Measured properties

Researchers measured U (β, 935 to 973 K) and found that its volume thermal expansion coefficient is 48.7 10⁻⁶/K.
Researchers measured AlI3 (293 to 393 K) and found that its volume thermal expansion coefficient is 202 10⁻⁶/K.
When Fe (298 K) is measured, the volume thermal expansion coefficient is 36.9 10⁻⁶/K.
When NaAlSi3O8 (low albite, 300 K) is measured, the volume thermal expansion coefficient is 22.6 10⁻⁶/K.
Researchers measured ZnF2 and found that its volume thermal expansion coefficient is 29 10⁻⁶/K.
Researchers measured LiBr (Fm-3m, rock salt, 295 K) and found that its volume thermal expansion coefficient is 139.8 10⁻⁶/K.
Researchers measured Tl (α, hexagonal, 293 K) and found that its volume thermal expansion coefficient is 90 10⁻⁶/K.
When Na (Im-3m, bcc, 273 to 353 K) is measured, the volume thermal expansion coefficient is 216 10⁻⁶/K.
Researchers measured HfW2O8 (cubic, from lattice parameter, 299 K) and found that its volume thermal expansion coefficient is -23.9 10⁻⁶/K.
When MgO (100 K) is measured, the volume thermal expansion coefficient is 6.3 10⁻⁶/K.
When AlCl3 (mean over range, 195 to 290 K) is measured, the volume thermal expansion coefficient is 70 10⁻⁶/K.
Researchers measured Bi (trigonal, 298 K) and found that its volume thermal expansion coefficient is 40 10⁻⁶/K.
Researchers measured Lu2O3 and found that its volume thermal expansion coefficient is 24 10⁻⁶/K.
When Mg2SiO4 (gamma) is measured, the volume thermal expansion coefficient is 20 10⁻⁶/K.
Researchers measured Na (solid at the melting point) and found that its volume thermal expansion coefficient is 220 10⁻⁶/K.
When CsBr (193 to 293 K) is measured, the volume thermal expansion coefficient is 146 10⁻⁶/K.
When Br2 (solid, at about 0.9 of melting temperature) is measured, the volume thermal expansion coefficient is 267 10⁻⁶/K.
When SiO2 (quartz) is measured, the volume thermal expansion coefficient is 42 10⁻⁶/K.
When SiO2 (low cristobalite, 301 to 491 K) is measured, the volume thermal expansion coefficient is 91.7 10⁻⁶/K.
Researchers measured Co3O4 (Fd-3m, normal spinel, 300 K) and found that its volume thermal expansion coefficient is 14.8 10⁻⁶/K.
Researchers measured C (Fd-3m, diamond, 1600 K) and found that its volume thermal expansion coefficient is 17.26 10⁻⁶/K.
When Fe is measured, the volume thermal expansion coefficient is 37 10⁻⁶/K.
Researchers measured Ca0.5Zr2(PO4)3 (powder, NZP type, 298 to 1273 K) and found that its volume thermal expansion coefficient is 2.55 10⁻⁶/K.
When Fe3O4 (Fd-3m, spinel, zero-pressure value from high-pressure/high-temperature data) is measured, the volume thermal expansion coefficient is 39 10⁻⁶/K.
Researchers measured U (Im-3m, γ, bcc, 1045 to 1373 K) and found that its volume thermal expansion coefficient is 65.2 10⁻⁶/K.
Researchers measured Pu (Fddd, γ, 486 to 585 K) and found that its volume thermal expansion coefficient is 104 10⁻⁶/K.
When RbI (Fm-3m, rock salt, 295 K) is measured, the volume thermal expansion coefficient is 116.46 10⁻⁶/K.
Researchers measured KIO3 (195 to 288 K) and found that its volume thermal expansion coefficient is 95 10⁻⁶/K.
Researchers measured KCl (Fm-3m, NaCl type, 303 to 348 K) and found that its volume thermal expansion coefficient is 115 10⁻⁶/K.
When EuBa2Cu3O6.77 (powder, 93 to 173 K) is measured, the volume thermal expansion coefficient is 21.3 10⁻⁶/K.
When NH4H2PO4 (KDP type, mean over the temperature range investigated) is measured, the volume thermal expansion coefficient is 80.5 10⁻⁶/K.
When Ca (298 K) is measured, the volume thermal expansion coefficient is 75 10⁻⁶/K.